Experimental results

Q: What effective paramagnetic moment has been measured for Na2NiO3 (for Ni)?
A: 2 μB.

Task: give the experimental result for EuPt4Ge12 (Im-3, filled skutterudite, for Eu).
Answer: effective paramagnetic moment 7.35 μB